Laboratory data

- MnWO4 (P2/c): ferroelectric Curie temperature (measured) 12.3 K
- SbSBr0.5I0.5: ferroelectric Curie temperature (measured) 207 K
- MnWO4: ferroelectric Curie temperature (measured) 12 K
- Sr2KNb4TiO14F (tetragonal tungsten bronze): ferroelectric Curie temperature (measured) 80 K